Experimental results

composition, source, core-level binding energy [eV]
"Cd(OH)2 (O 1s, average of database entries, for O)", experimental, 531.7
"ZrO2 (O 1s, for O)", experimental, 529.4
"In2O3 (In photoelectron line, for In)", experimental, 444.8
"MoS2 (2H, 3d3/2, approximate, for Mo)", experimental, 232
"In (3d5/2, for In)", experimental, 443.9
"FeOOH (O 1s, average of database entries, for O)", experimental, 530.8
"UO3 (4f7/2, for U)", experimental, 382.3
"Sb (4d3/2, for Sb)", experimental, 33.3